Laboratory data

Researchers measured Al2O3 (ceramic) and found that its Vickers hardness is 1550 kgf/mm².